Experimental results

formula & method & unit cell \\
\hline
KH2AsO4 (tetragonal, 298 K) & experiment & a = 7.63 Å, c = 7.16 Å \\
CaGeF6 (R-3, LiSbF6 type) & experiment & c = 13.98 Å \\
F2 (α, below 45.6 K) & experiment & a = 5.5 Å, b = 3.28 Å, c = 7.28 Å \\
Fe7Si8O22(OH)2 (grunerite, 298 K) & experiment & a = 9.572 Å, b = 18.44 Å, c = 5.342 Å \\
AgPO3 (NaPO3 (A) type) & experiment & a = 11.86 Å, b = 6.06 Å, c = 7.31 Å \\
SrO (cF8) & experiment & a = 5.14 Å \\
Ba5Ta4O15 (P-3m1, 5H) & experiment & a = 5.776 Å, c = 11.82 Å \\
Pa (I4/mmm, α, 298 K) & experiment & a = 3.921 Å, c = 3.235 Å \\
B6As (rhombohedral, hexagonal axes) & experiment & a = 6.142 Å, c = 11.892 Å \\
Mg9Zn4Mn2(OH)26(SO4)2(H2O)8 (mooreite) & experiment & a = 11.147 Å, b = 20.35 Å, c = 8.202 Å \\
NiCr2O4 (tetragonally distorted spinel) & experiment & c = 8.44 Å \\
Na2CO3(H2O)10 & experiment & a = 12.571 Å, b = 9.049 Å, c = 13.469 Å \\
LaMnS3 (powder) & experiment & a = 10.35 Å, c = 5.75 Å \\
Cu2HgGeS4 (low-temperature tetragonal) & experiment & a = 5.487 Å \\
Ce (γ, fcc, 298 K) & experiment & a = 5.16 Å \\
Ti5Mo3Ir2 (Pm-3m, CsCl type) & experiment & a = 3.124 Å \\
W (powder) & experiment & a = 3.16 Å \\
Rh3Sc (Pm-3m, ordered Cu3Au type) & experiment & a = 3.898 Å \\
CaFe6Al6O19 (P63/mmc, magnetoplumbite) & experiment & a = 5.628 Å, c = 22.084 Å \\
Th2Co17 (monoclinic) & experiment & a = 9.62 Å, b = 8.46 Å, c = 6.32 Å \\
AlN (film, epitaxial on Si, after heating) & experiment & a = 3.115 Å \\
RuBr3 (orthorhombic, RuBr3 type) & experiment & a = 11.256 Å, b = 6.499 Å, c = 5.873 Å \\
KNaSiF6 (powder, orthorhombic, Mn4+-doped) & experiment & a = 9.332 Å, b = 5.507 Å, c = 9.803 Å \\
CaC2 (CaC2 III, monoclinic, nonprimitive cell of 8 formula units) & experiment & a = 8.36 Å, b = 4.2 Å, c = 11.25 Å \\